Experimental results

Task: give the experimental result for W (for W-W, 298 K).
Answer: bond length 2.741 Å